Reported measurements

Al (extrapolated to 0 K, 0 K) by measurement -> elastic constant C12 62 GPa